Values from experiment

- Pt3Zr (P63/mmc, DO24): unit cell (measured) a = 5.645 Å, c = 9.235 Å
- Ca9.97(PO4)6Cl1.94 (apatite, monoclinic superstructure, unique axis c): unit cell (measured) a = 9.632 Å, b = 19.226 Å, c = 6.776 Å
- SrIrO3 (monoclinic): unit cell (measured) a = 5.604 Å, b = 9.618 Å, c = 14.174 Å
- La3InS6 (La3InS6 type): unit cell (measured) c = 4.09 Å